Measured properties

- W (Im-3m, bcc): melting point (experimental) 3650 K
- Ge: melting point (experimental) 1204 K
- Se (steel gray): melting point (experimental) 490 K
- As2S3: melting point (experimental) 592 K